Laboratory data

As measured, La2O3 is found to have a formation enthalpy of -447.3 kcal/mol.